Reported measurements

BN (ceramic, hot-pressed, perpendicular to pressing direction, 773 K) | measured | thermal conductivity 28 W/(m K)
Pb (commercially pure, at 60% of melting temperature) | measured | thermal conductivity 33 W/(m K)
S (194 K) | measured | thermal conductivity 0.37 W/(m K)
SiC (ceramic, about 98% pure, 298 K) | measured | thermal conductivity 270 W/(m K)
W (2500 K) | measured | thermal conductivity 95 W/(m K)
Lu (polycrystal, 200 K) | measured | thermal conductivity 18 W/(m K)
PbTe (p-type, 1.0 at.% Na, 373 K) | measured | thermal conductivity 2.5 W/(m K)
Nb (Im-3m, bcc, 473 K) | measured | thermal conductivity 56.5 W/(m K)
Cu26V2Sn6S32 (P-43n, colusite, total, p-type, 680 K) | measured | thermal conductivity 0.5 W/(m K)
Pt (crucible material) | measured | thermal conductivity 69.5 W/(m K)
Sn (373 K) | measured | thermal conductivity 60.7 W/(m K)
TiSi2 (ε, 293 K) | measured | thermal conductivity 46.4 W/(m K)
SiC (ceramic, hot-pressed, typical value, 298 K) | measured | thermal conductivity 80 W/(m K)
Cr3C2 (Pnma, Cr3C2 type) | measured | thermal conductivity 19.2 W/(m K)
Tb (in the basal plane, 80 K) | measured | thermal conductivity 14 W/(m K)
C (graphene, 4 layers thick, in the basal plane) | measured | thermal conductivity 1300 W/(m K)
Al2O3 (sapphire, 300 K) | measured | thermal conductivity 29.2 W/(m K)
AlN (P63mc, ceramic, wurtzite, translucent, >99.5% purity, 298 K) | measured | thermal conductivity 140 W/(m K)
Ni0.74Al0.26 (polycrystal, nominal composition, 300 K) | measured | thermal conductivity 26.6 W/(m K)
Eu (polycrystal, bcc, 600 K) | measured | thermal conductivity 10 W/(m K)
ZrSiO4 (I41/amd, zircon, 673 K) | measured | thermal conductivity 5 W/(m K)
Pt (approximate value, 294 K) | measured | thermal conductivity 71 W/(m K)
Si (diamond, 298 K) | measured | thermal conductivity 149 W/(m K)
Al (99.7% purity, 473 K) | measured | thermal conductivity 222 W/(m K)